PtS2 (301.95 K) was studied experimentally, and its heat capacity equals 66 J/(mol K).

As measured, KI (298 K) is found to have a heat capacity of 53 J/(mol K).